composition, source, elastic constant C55 [GPa]
"Fe2SiO4 (fayalite, 360 K)", measured, 46.05
"Al4SiO8 (mullite, rounded value, 298 K)", measured, 75
Fe2SiO4 (400 K), measured, 46
"Na0.396K0.005Mg0.537Ca0.550Fe0.072Cr0.022Ti0.007Mn0.001Al0.433Si1.971O6 (omphacite, hydrous, ~710 ppm water, 298 K)", measured, 71.2